According to lab measurements, Zn has a superconducting temperature of 0.82 K.
In the laboratory, V (bcc) shows a superconducting temperature of 5.4 K.
In the laboratory, B0.3Ru0.7 (P63mc, D10_2) shows a superconducting temperature of 2.58 K.
According to lab measurements, Tc0.40W0.60 has a superconducting temperature of 7.18 K.
In the laboratory, La1.85Sr0.15Cu0.98Ni0.02O4 (onset, oxygen content 4-y) shows a superconducting temperature of 25 K.
In the laboratory, HoNi2B2C (I4/mmm, re-entrant superconductor) shows a superconducting temperature of 8 K.
In the laboratory, YBa2Cu3O7 (film, orthorhombic perovskite (123), on MgO substrate, oxygen content about 7) shows a superconducting temperature of 75 K.
In the laboratory, DyMo6S8 (Chevrel phase) shows a superconducting temperature of 2 K.